Laboratory data

Q: What thermal conductivity has been measured for Au (bulk, 298 K)?
A: 311 W/(m K).

Task: give the experimental result for ZnO (P63mc, wurtzite, along c).
Answer: thermal conductivity 69 W/(m K)

Task: give the experimental result for H2O (P63/mmc, ice Ih).
Answer: thermal conductivity 2.1 W/(m K)

Q: What thermal conductivity has been measured for ZnSe (F-43m, zincblende, Cr2+-doped laser material, 300 K)?
A: 18 W/(m K).

Q: What thermal conductivity has been measured for Zr (crystal bar, 366 K)?
A: 20 W/(m K).

Q: What thermal conductivity has been measured for ZnS (polycrystal, vapor deposited, 298 K)?
A: 23 W/(m K).

Q: What thermal conductivity has been measured for Cu (RRR=100, 200 K)?
A: 407 W/(m K).

Task: give the experimental result for AlN (ceramic).
Answer: thermal conductivity 190 W/(m K)

Q: What thermal conductivity has been measured for Mn (100 K)?
A: 6 W/(m K).

Q: What thermal conductivity has been measured for Fe (1000 K)?
A: 32 W/(m K).

Q: What thermal conductivity has been measured for Al2O3 (ceramic, 99.9% purity, 293 K)?
A: 34 W/(m K).

Task: give the experimental result for Pt (highest-purity specimen, 300 K).
Answer: thermal conductivity 73 W/(m K)

Task: give the experimental result for Ta2N (bulk material, 300 K).
Answer: thermal conductivity 10 W/(m K)

Task: give the experimental result for Ge (lattice part, doped to Seebeck coefficient of 200 uV/K, 298 K).
Answer: thermal conductivity 63 W/(m K)

Task: give the experimental result for CeB6 (ceramic, total, hot-pressed, 298 K).
Answer: thermal conductivity 34 W/(m K)

Q: What thermal conductivity has been measured for Zn (173 K)?
A: 117 W/(m K).

Task: give the experimental result for Ni (298 K).
Answer: thermal conductivity 83 W/(m K)

Q: What thermal conductivity has been measured for Na0.46Ca0.54Al1.54Si2.46O8 (powder, labradorite, bulk mineral average, from water-saturated powder)?
A: 1.5 W/(m K).

Task: give the experimental result for BAs (F-43m, polycrystal, zincblende, CVT-grown, limited by defects and grain boundaries, 298 K).
Answer: thermal conductivity 186 W/(m K)

Task: give the experimental result for Mg2SiO4 (ceramic, olivine, corrected to zero porosity, 373 K).
Answer: thermal conductivity 5.4 W/(m K)

Task: give the experimental result for In.
Answer: thermal conductivity 78 W/(m K)

Task: give the experimental result for SiO2 (1473 K).
Answer: thermal conductivity 2.1 W/(m K)

Task: give the experimental result for TiN (373 K).
Answer: thermal conductivity 29 W/(m K)

Q: What thermal conductivity has been measured for ZnSe (CVD material, 300 K)?
A: 18 W/(m K).